{"formula": "Rh2Ga9 (Rh2Ga9 type)", "source": "measured", "monoclinic angle β [°]": 93.48}
{"formula": "Sr2NiTeO6 (monoclinic distorted perovskite)", "source": "measured", "monoclinic angle β [°]": 54.67}
{"formula": "S (β-S8, monoclinic, 297 K)", "source": "measured", "monoclinic angle β [°]": 95.92}
{"formula": "Al2Si4O10(OH)2 (powder, pyrophyllite 2M, natural sample)", "source": "measured", "monoclinic angle β [°]": 100}
{"formula": "Mg2CO3(OH)2(H2O)3 (artinite)", "source": "measured", "monoclinic angle β [°]": 99.1}
{"formula": "NH4V(HPO4)2 (β)", "source": "measured", "monoclinic angle β [°]": 94.83}
{"formula": "Na3NbO4 (monoclinic)", "source": "measured", "monoclinic angle β [°]": 121.5}
{"formula": "Tl2H2P2O7", "source": "measured", "monoclinic angle β [°]": 120.09}
{"formula": "Eu3Ga2As4 (monoclinic, 200 K)", "source": "measured", "monoclinic angle β [°]": 90.742}
{"formula": "Mg3Si4O10(OH)2 (talc, 2M1 mica)", "source": "measured", "monoclinic angle β [°]": 99.5}
{"formula": "PaF4 (ZrF4 type)", "source": "measured", "monoclinic angle β [°]": 126.34}
{"formula": "Cs0.46Sn2.46Bi11.54Se20 (monoclinic)", "source": "measured", "monoclinic angle β [°]": 116.79}
{"formula": "Ca6Si6O17(OH)2 (xonotlite, monoclinic)", "source": "measured", "monoclinic angle β [°]": 90.34}
{"formula": "Na2CuF4 (Na2CuF4 type)", "source": "measured", "monoclinic angle β [°]": 87.5}
{"formula": "CuSe2Cl (monoclinic)", "source": "measured", "monoclinic angle β [°]": 134.96}
{"formula": "CaAlF5 (jakobssonite)", "source": "measured", "monoclinic angle β [°]": 114.4}